Reported measurements

Measurements on Pb (298 K) yield a heat capacity of 6.4 cal/(mol K).

Measurements on CrN (298 K) yield a heat capacity of 11 cal/(mol K).

Measurements on CuBr (A, 298 K) yield a heat capacity of 13.103 cal/(mol K).

By experiment, one obtains for PuO2 (298 K) a heat capacity of 16.4 cal/(mol K).

Measurements on BeF2 yield a heat capacity of 12.38 cal/(mol K).

By experiment, one obtains for RbI (298 K) a heat capacity of 12.5 cal/(mol K).

By experiment, one obtains for MgAl2O4 (298 K) a heat capacity of 27.71 cal/(mol K).

By experiment, one obtains for Si (crystalline, 294 K) a heat capacity of 4.7 cal/(mol K).

Measurements on Al2(SO4)3(H2O)18 (288 to 325 K) yield a heat capacity of 235 cal/(mol K).

Measurements on Cu3N (constant value given for 273-373 K, 298 K) yield a heat capacity of 21.7 cal/(mol K).

Measurements on Yb2(SO4)3 (mean over the temperature range, 273 to 373 K) yield a heat capacity of 65.9 cal/(mol K).

By experiment, one obtains for Ag2Te (SOL-A (low-temperature), 298 K) a heat capacity of 20.312 cal/(mol K).

Measurements on Mo (bcc) yield a heat capacity of 5.68 cal/(mol K).

Measurements on NH4NO3 (solid, 273 to 293 K) yield a heat capacity of 31.8 cal/(mol K).

By experiment, one obtains for CaSiO3 (wollastonite, 298 K) a heat capacity of 20.93 cal/(mol K).

Measurements on MnSO4 (298.15 K) yield a heat capacity of 24.02 cal/(mol K).

Measurements on BaCl2(H2O)1 (273 to 307 K) yield a heat capacity of 28.2 cal/(mol K).

By experiment, one obtains for NiSO4(H2O)6 (α, tetragonal, 298 K) a heat capacity of 78.36 cal/(mol K).

Measurements on MgBr2 yield a heat capacity of 17.52 cal/(mol K).

By experiment, one obtains for Cu2Se (α, 273 to 383 K) a heat capacity of 20.85 cal/(mol K).

By experiment, one obtains for ZrSiO4 (294 to 324 K) a heat capacity of 24.1 cal/(mol K).

By experiment, one obtains for Tb (hcp, 298 K) a heat capacity of 6.91 cal/(mol K).

By experiment, one obtains for Mn2SiO4 (tephroite, 298 K) a heat capacity of 31.04 cal/(mol K).

By experiment, one obtains for Si (298 K) a heat capacity of 4.8 cal/(mol K).